composition	density (experimental) [g/cm³]
Dy6CoGe2S14 (hexagonal, X-ray density from lattice parameters)	5.698
Al2SiO4F2 (topaz, sherry-coloured, Thomas Range)	3.56
Mg (hcp, 293 K)	1.745
Na2Mn5FeAl(PO4)6 (bobfergusonite, monoclinic)	3.66
MgO (ceramic, semi-sintered, 3-7% porosity listed)	3.6
Pb21Sb23S55Cl (dadsonite, measured directly)	5.68
HfC (Fm-3m, NaCl type, theoretical (X-ray) density)	12.7
Rh	12.47
Th3Ge	11
FeCl3(H2O)6 (monoclinic, 298 K)	1.82
Cu11.5Sn0.5Sb4S13 (cubic, calculated from X-ray cell)	5.0524
Al2O3 (α, 293 K)	3.97